Values from experiment

compound & method & thermal conductivity [W/(m K)] \\
\hline
Mg (P63/mmc, hcp, 600 K) & experiment & 149 \\
H2O (ice, 253.15 K) & experiment & 2.38 \\
BeO (density 2.9 g/cm3) & experiment & 260 \\
BiCuSeO (P4/nmm, ZrCuSiAs type, lattice part, 298 K) & experiment & 0.55 \\
Nd2Ce2O7 (Fm-3m, ceramic, fluorite, 92.7% dense, 973 K) & experiment & 1.57 \\
Sm2(Zr0.9Ce0.1)2O7 (ceramic, pyrochlore, average over temperature) & experiment & 1.66 \\
ZnSb (80 K) & experiment & 11.5 \\
ZrO2 (500 K) & experiment & 2.1 \\
B2O3 (amorphous, 300 K) & experiment & 0.58 \\
MgO & experiment & 62 \\
Si3N4 (ceramic, pressureless sintered) & experiment & 19.3 \\
CoSbS (polycrystal, total, nanostructured, 300 K) & experiment & 7.9 \\
MoS2 (multilayer, approximate) & experiment & 50 \\
Mo (Im-3m, bcc, 1273 K) & experiment & 101 \\
Sr0.9La0.1TiO3 (polycrystal, 750 K) & experiment & 3 \\
Fe (573 K) & experiment & 55.39 \\